{"formula": "Be(OH)2 (at 589 nm, greatest principal value)", "source": "lab-measured", "refractive index": 1.548}
{"formula": "RbH2PO4 (at 1064.2 nm, in the basal plane, 298 K)", "source": "lab-measured", "refractive index": 1.4926}
{"formula": "Mn2(AsO4)(OH) (at 589 nm, sarkinite, middle principal value)", "source": "lab-measured", "refractive index": 1.795}
{"formula": "CaAl2Si4O12(H2O)4 (at 589 nm, laumontite, middle principal value)", "source": "lab-measured", "refractive index": 1.518}